Measured properties

composition, source, standard entropy [J/(mol K)]
"CaSiO3 (wollastonite, assessed for consistency with phase equilibria, 298 K)", measured, 82